Laboratory data

By experiment, one obtains for Na3AlF6 (at 589 nm, cryolite, approximate single value) a refractive index of 1.34.

Measurements on Mg3Si4O10(OH)2 (at 589 nm, talc, mineral, anisotropic) yield a refractive index of 1.59.

Measurements on Mg3(PO4)2(H2O)8 (at 589 nm, bobierrite, natural mineral, greatest principal value) yield a refractive index of 1.541.

By experiment, one obtains for Na2Cu(SO4)2(H2O)2 (P21/c, at 589 nm, kroehnkite, least principal value) a refractive index of 1.544.

Measurements on KAlSiO4 (at 589 nm, kalsilite, along c) yield a refractive index of 1.535.

Measurements on BaAl2Si3O10(H2O)4 (at 589 nm, edingtonite, least principal value) yield a refractive index of 1.5405.

By experiment, one obtains for Be3Al2Si6O18 (at 589 nm, beryl, natural red variety (bixbite), along c) a refractive index of 1.57.

Measurements on Se (amorphous, film, at 1649 nm) yield a refractive index of 2.454.

By experiment, one obtains for CaMgSi2O6 (C2/c, at 589 nm, diopside, natural, about 2% Fe, greatest principal value) a refractive index of 1.698.

By experiment, one obtains for UO2SO4(H2O)3 (Pnma, least principal value) a refractive index of 1.574.

Measurements on NH4H2PO4 (at 550 nm, along c) yield a refractive index of 1.478.

Measurements on ZnS (at 633 nm, cubic) yield a refractive index of 2.35.

Measurements on ZnSe (at 12000 nm) yield a refractive index of 2.392.

Measurements on Ba(UO2)2(PO4)2(H2O)8 (at 589 nm, uranocircite, least principal value) yield a refractive index of 1.61.

By experiment, one obtains for CaMoO4 (at 589 nm, pawellite, in the basal plane) a refractive index of 1.967.

Measurements on LiFe0.81Mn0.19PO4 (at 589 nm, triphylite, composition approximate, middle principal value) yield a refractive index of 1.7.